Experimental results

As measured, FeBr3 (298 K) is found to have a standard entropy of 173.7 J/(mol K). NbN (298 K) was studied experimentally, and its standard entropy equals 43.9 J/(mol K). As measured, CuSeO4(H2O)5 (derived from formation enthalpy and Gibbs energy, 298 K) is found to have a standard entropy of 312.8 J/(mol K). As measured, ZnS (F-43m, sphalerite) is found to have a standard entropy of 57.71 J/(mol K). CePO4 (P21/c, monazite, 298 K) was studied experimentally, and its standard entropy equals 119.97 J/(mol K). K2S2O6 (P321, K1_1 type, 298 K) was studied experimentally, and its standard entropy equals 309.5 J/(mol K). As measured, HfC (cubic, 298 K) is found to have a standard entropy of 39.5 J/(mol K). NaCl (cubic, 298 K) was studied experimentally, and its standard entropy equals 72 J/(mol K). Ti2O3 (298 K) was studied experimentally, and its standard entropy equals 78.84 J/(mol K). Os (P63/mmc, hcp, 298.15 K) was studied experimentally, and its standard entropy equals 32.635 J/(mol K). VOPO4 (298 K) was studied experimentally, and its standard entropy equals 125.1 J/(mol K). MgMoO4 (monoclinic, 298 K) was studied experimentally, and its standard entropy equals 118.8 J/(mol K). As measured, BeSeO4(H2O)4 (orthorhombic) is found to have a standard entropy of 247 J/(mol K). NaF (298 K) was studied experimentally, and its standard entropy equals 51.3 J/(mol K). TlF (298 K) was studied experimentally, and its standard entropy equals 96 J/(mol K). TaB2 (P6/mmm, hexagonal, 298 K) was studied experimentally, and its standard entropy equals 44.4 J/(mol K). As measured, TeI (α, 298.15 K) is found to have a standard entropy of 108.7 J/(mol K). SiC (α) was studied experimentally, and its standard entropy equals 16.46 J/(mol K). As measured, Na2O (Fm-3m, C1 (antifluorite), 298 K) is found to have a standard entropy of 75 J/(mol K). As measured, Be (298 K) is found to have a standard entropy of 9.499 J/(mol K). As measured, CuFeS2 (298 K) is found to have a standard entropy of 124.98 J/(mol K). As measured, KIO3 (P1, triclinic, 298 K) is found to have a standard entropy of 151.4 J/(mol K). As measured, BeO (bromellite, 298 K) is found to have a standard entropy of 13.77 J/(mol K). BaI2 (298 K) was studied experimentally, and its standard entropy equals 167 J/(mol K).